Values from experiment

Task: give the experimental result for GdCl3 (hexagonal).
Answer: magnetic order ferromagnetic

Q: What magnetic order has been measured for ZnCr2S4 (Fd-3m)?
A: antiferromagnetic.

Task: give the experimental result for FeOOH (feroxyhite (δ')).
Answer: magnetic order ferrimagnetic

Task: give the experimental result for SrSm2Fe2O7.
Answer: magnetic order antiferromagnetic

Task: give the experimental result for K2V3O8.
Answer: magnetic order antiferromagnetic

Q: What magnetic order has been measured for BiFeO3 (rhombohedrally distorted perovskite, G-type, cycloidal spin structure in bulk)?
A: antiferromagnetic.

Task: give the experimental result for BiFeO3 (perovskite, G-type with long-wavelength cycloidal modulation, bulk).
Answer: magnetic order antiferromagnetic

Q: What magnetic order has been measured for CeAs (rocksalt (B1), AFI structure, zero field)?
A: antiferromagnetic.

Q: What magnetic order has been measured for CoMnO3 (R-3, ilmenite)?
A: ferrimagnetic.

Task: give the experimental result for CePd5Al2.
Answer: magnetic order antiferromagnetic

Q: What magnetic order has been measured for LaFeO3 (orthorhombic distorted perovskite, Fe spins slightly canted, weak ferromagnetism)?
A: antiferromagnetic.

Q: What magnetic order has been measured for GdBaFe2O5.019 (powder)?
A: antiferromagnetic.